Measured properties

Researchers measured ZnSe (F-43m, zincblende, 300 K) and found that its band gap is 2.71 eV.
When ZnIn2Se4 (direct, unpolarized, absorption, 85 K) is measured, the band gap is 2.05 eV.
When GaP (F-43m, zincblende, indirect, X valley, 0 K) is measured, the band gap is 2.34 eV.
Researchers measured SiC (R3m, 15R, indirect) and found that its band gap is 3.0 eV.
When Cu3AsSe4 (sphalerite, photoelectric, 77 K) is measured, the band gap is 0.65 eV.
When GaAs (F-43m, zincblende, direct, 298 K) is measured, the band gap is 1.41 eV.
Researchers measured PbTe (Fm-3m, rock salt, 300 K) and found that its band gap is 0.32 eV.
When Ag2S (P21/c, α, monoclinic, approximate value, 298 K) is measured, the band gap is 1.1 eV.
Researchers measured Rb3(AlSe2)3(GeSe2)7 (monoclinic) and found that its band gap is 2.4 eV.
Researchers measured CsPbBr2Cl (polycrystal) and found that its band gap is 2.57 eV.
Researchers measured Li2SnS3 (monoclinic) and found that its band gap is 2.38 eV.
Researchers measured CrCl3 (bulk) and found that its band gap is 3.0 eV.
When Cu1.8S (digenite, direct, approximate) is measured, the band gap is 1.5 eV.
When CdIn2Se4 (indirect) is measured, the band gap is 1.51 eV.
When Hg0.3Cd0.7Te is measured, the band gap is 0.92 eV.
When InP (gap at the Γ point) is measured, the band gap is 1.35 eV.
Researchers measured SnS (Pnma, herzenbergite) and found that its band gap is 1.01 eV.
When B (polycrystal, thermal gap from intrinsic conduction, vacuum-purified, hot-pressed or sintered, resistance versus temperature, 500 to 1000 K) is measured, the band gap is 1.45 eV.
Researchers measured GaP (indirect, near 0 K, 0 K) and found that its band gap is 2.35 eV.
Researchers measured BaSnO3 (Pm-3m, cubic perovskite, indirect, approximate) and found that its band gap is 3.0 eV.
When Cu2CdSnSe4 is measured, the band gap is 0.9 eV.
Researchers measured Mg2Si (300 K) and found that its band gap is 0.7 eV.
When SrS (halite, 298 K) is measured, the band gap is 4.1 eV.
Researchers measured Ag2In2GeS6 (monoclinic) and found that its band gap is 1.96 eV.
Researchers measured CdTe (F-43m, zincblende, direct, 298 K) and found that its band gap is 1.48 eV.
Researchers measured NiO and found that its band gap is 3.6 eV.
Researchers measured AlAs (zincblende, indirect, 300 K) and found that its band gap is 2.15 eV.
When TlFeTe2 (electrical conductivity vs temperature) is measured, the band gap is 0.42 eV.
When SiC (hexagonal, indirect, 300 K) is measured, the band gap is 3.0 eV.
When CsSb (P212121) is measured, the band gap is 0.8 eV.
Researchers measured LaCuOSe (tetragonal, direct) and found that its band gap is 2.82 eV.
Researchers measured InGaZnO4 and found that its band gap is 3.4 eV.